composition, source, Seebeck coefficient [μV/K]
HoB12, experimental, -2.7
"Sn (along c, 273 K)", experimental, -0.75
W2C, experimental, -8.2
PrSi, experimental, -6.5